Experimental results

Task: give the experimental result for NH4V(SO4)2(H2O)12.
Answer: density 1.7 g/cm³

Q: What density has been measured for AgGaSe2 (I-42d, tetragonal)?
A: 5.7 g/cm³.

Q: What density has been measured for As (amorphous, black (beta))?
A: 4.7 g/cm³.

Q: What density has been measured for CaMg(CO3)2 (dolomite)?
A: 2.9 g/cm³.

Q: What density has been measured for GaS?
A: 3.8 g/cm³.

Task: give the experimental result for Al2SiO5 (P-1, kyanite, given as specific gravity).
Answer: density 3.6 g/cm³

Q: What density has been measured for PbCuNd(CO3)3(OH)(H2O)1.5 (Pnma, schuilingite-(Nd), measured specific gravity)?
A: 4.5 g/cm³.

Q: What density has been measured for W (polycrystal, forged or extruded, 298 K)?
A: 19 g/cm³.

Task: give the experimental result for TaBr4.
Answer: density 5.8 g/cm³

Task: give the experimental result for (NH4)2SO4 (rhombic, 293 K).
Answer: density 1.8 g/cm³

Q: What density has been measured for KAlSi3O8 (amazonstone (microcline))?
A: 2.6 g/cm³.

Task: give the experimental result for CsI (Pm-3m, CsCl type, undoped).
Answer: density 4.5 g/cm³

Q: What density has been measured for LiBr (298 K)?
A: 3.5 g/cm³.

Q: What density has been measured for Mn2Al2H3O(OH)(SiO4)(Si2O7) (sursassite)?
A: 3.3 g/cm³.

Task: give the experimental result for Sb2S3 (stibnite, printed as specific gravity).
Answer: density 4.5 g/cm³

Task: give the experimental result for BaB6.
Answer: density 4.4 g/cm³

Task: give the experimental result for LaN (cubic, theoretical density).
Answer: density 6.8 g/cm³

Task: give the experimental result for Mn3Al2(SiO4)3 (spessartite (garnet)).
Answer: density 4.2 g/cm³

Q: What density has been measured for Mo (initial density of shock-wave samples)?
A: 10 g/cm³.

Q: What density has been measured for HgS?
A: 7.7 g/cm³.

Task: give the experimental result for Cs2Ge4Se10 (monoclinic, calculated from X-ray cell).
Answer: density 4.5 g/cm³

Q: What density has been measured for La2S3 (orthorhombic)?
A: 5 g/cm³.

Task: give the experimental result for LaCl3.
Answer: density 3.8 g/cm³

Q: What density has been measured for FeS2 (Pnnm, marcasite, from X-ray cell)?
A: 4.9 g/cm³.

Task: give the experimental result for ZrSi (Pnma, B27, calculated from X-ray cell).
Answer: density 5.7 g/cm³

Q: What density has been measured for CoI2 (α)?
A: 5.7 g/cm³.

Q: What density has been measured for Cu2S (chalcocite, X-ray density)?
A: 5.8 g/cm³.

Task: give the experimental result for Ca (Fm-3m, fcc, extruded wire, 723 K).
Answer: density 1.5 g/cm³

Q: What density has been measured for SrC2?
A: 3 g/cm³.

Q: What density has been measured for KAlSiO4 (P63, kalsilite, 298 K)?
A: 2.6 g/cm³.

Q: What density has been measured for GaCl2?
A: 2.7 g/cm³.

Task: give the experimental result for PbO.
Answer: density 9.6 g/cm³